Measured properties

compound & method & Poisson's ratio \\
\hline
ZrC & experiment & 0.19 \\
Cu (298 K) & experiment & 0.37 \\
Si & experiment & 0.26 \\
UO2 & experiment & 0.3 \\
Bi6Cu2Se3.8Cl0.2O6 (polycrystal) & experiment & 0.29 \\
PbTiO3 (ceramic, approximate, ceramic with PbTiO3 main phase) & experiment & 0.2 \\
Be (polycrystal, approximate) & experiment & 0.03 \\
Si3N4 (ceramic, hot-pressed, mean over range, 300 to 1260 K) & experiment & 0.27 \\
B & experiment & 0.2 \\
Ni (298 K) & experiment & 0.28 \\
SiO2 (P3221, α-quartz, isotropic aggregate average from single-crystal elastic constants, 298 K) & experiment & 0.078 \\
ZrO2 (ceramic, density 6030 kg/m3) & experiment & 0.31 \\
SiC (ceramic, hot pressed, grade SiC-B) & experiment & 0.15 \\
SrMoO4 & experiment & 0.3 \\
Zn (P63/mmc, hcp, 298 K) & experiment & 0.24 \\
Si (in {100} plane, along [100]) & experiment & 0.28 \\